{"formula": "FeTiO3 (relative to metallic Fe, for Fe, 298 K)", "source": "measured", "isomer shift [mm/s]": 1.07}
{"formula": "YBa2Cu3O7 (relative to Fe metal at 300 K; dilute Fe dopant, site C (chain), oxygen content 7-δ, for Fe)", "source": "measured", "isomer shift [mm/s]": -0.01}
{"formula": "(Y0.85Ca0.15)(SrBa)Cu2.49Fe0.01(BO3)0.50O5.50 (P4/mmm, polycrystal, vs metallic Fe at RT; species D, tetrahedral Cu(1) site, for Fe, 298 K)", "source": "measured", "isomer shift [mm/s]": -0.126}
{"formula": "RbSbClF3 (relative to InSb, for Sb)", "source": "measured", "isomer shift [mm/s]": -4.57}